Reported measurements

By experiment, one obtains for Co (from saturation magnetisation, 0 K) a saturation moment per atom of 1.7 μB.

By experiment, one obtains for BaFe12O19 (M-type hexagonal ferrite, per formula unit, at 0 K, 0 K) a saturation moment per atom of 0.622 μB.

Measurements on Mn2Ga (F-43m, film, cubic C1_b, approximate, on V-buffered MgO) yield a saturation moment per atom of 0.5 μB.

Measurements on EuO (Fm-3m, NaCl type, 4.2 K) yield a saturation moment per atom of 3.38 μB.

Measurements on Gd(Fe0.83Al0.17)12 (I4/mmm, ThMn12 type, 300 K) yield a saturation moment per atom of 0.815 μB.

Measurements on Mn2SnO4 (spinel) yield a saturation moment per atom of 0.05 μB.

By experiment, one obtains for Co2MnSi (Fm-3m, L2_1) a saturation moment per atom of 1.2 μB.

Measurements on ErNi2B2C (weak ferromagnetic component, superconducting state) yield a saturation moment per atom of 0.055 μB.

By experiment, one obtains for MgAl0.3Fe1.7O4 (Fd-3m, spinel, water quenched, 110 K) a saturation moment per atom of 0.181 μB.

Measurements on Sr2CrReO6 (I4/m, double perovskite, at 5 T, 76.7% B-site order, 4.2 K) yield a saturation moment per atom of 0.086 μB.

By experiment, one obtains for Fe0.93Ru0.07 (extrapolated to 0 K) a saturation moment per atom of 2.18 μB.

By experiment, one obtains for CoV2O4 (spinel, 4 K) a saturation moment per atom of 0.171 μB.

Measurements on La4Ba2Cu2O10 (422-phase, tetragonal, per Cu atom) yield a saturation moment per atom of 0.95 μB.

Measurements on Er0.8Pr1.2Co13Fe4 (P63/mmc, Th2Ni17 type, 4.2 K) yield a saturation moment per atom of 1.317 μB.

Measurements on Ni81Fe19 yield a saturation moment per atom of 1.04 μB.

By experiment, one obtains for Y3Fe5O12 (Ia-3d, garnet) a saturation moment per atom of 0.235 μB.

Measurements on CuCr2Se3Br (5 K) yield a saturation moment per atom of 0.829 μB.

By experiment, one obtains for Gd2Fe14B (near 0 K) a saturation moment per atom of 1.06 μB.

By experiment, one obtains for Ho (P63/mmc, hcp) a saturation moment per atom of 10.3 μB.

By experiment, one obtains for CuCr2S4 (Fd-3m, spinel, approximate value) a saturation moment per atom of 0.71 μB.

By experiment, one obtains for Fe3O4 (Fd-3m, spinel) a saturation moment per atom of 0.6 μB.

Measurements on Fe1.67Ge (P63/mmc, Ni2In type, average over Fe atoms) yield a saturation moment per atom of 0.994 μB.

Measurements on CrTe (P63/mmc, NiAs type, approximate, extrapolated to 0 K) yield a saturation moment per atom of 1.2 μB.

By experiment, one obtains for Nd3Fe27.0V2.0H4.0 (C2/m, powder, 298 K) a saturation moment per atom of 1.46 μB.

By experiment, one obtains for Eu3Fe5O12 (Ia-3d, garnet) a saturation moment per atom of 0.139 μB.

Measurements on Fe0.8Ni0.2 yield a saturation moment per atom of 2.22 μB.

By experiment, one obtains for NdFe4B4 (magnetisation in 1.8 T, 4.2 K) a saturation moment per atom of 0.189 μB.

By experiment, one obtains for Pr0.2Dy0.8Al2 (4.2 K) a saturation moment per atom of 2.39 μB.

Measurements on Fe50Si50 (disordered alloy, per Fe atom, 5 K) yield a saturation moment per atom of 0.1 μB.

By experiment, one obtains for Li0.5Fe1.5GaO4 (spinel, slowly cooled) a saturation moment per atom of 0.414 μB.

By experiment, one obtains for DyFeNi4 a saturation moment per atom of 0.773 μB.

Measurements on Pd0.9985Fe0.0015 yield a saturation moment per atom of 0.0145 μB.